Experiments find that CsH2PO4 (298 K) has a formation enthalpy of -374 kcal/mol.
Experiments find that Na2Se(H2O)16 (298 K) has a formation enthalpy of -1199.4 kcal/mol.
Experiment gives ICl (298 K) a formation enthalpy of -8.03 kcal/mol.
Experiment gives RbBr a formation enthalpy of -99 kcal/mol.